Experimental results

According to lab measurements, Fe2SiO4 (spinel, thermodynamic, from measured Cp) has a Grüneisen parameter of 1.29.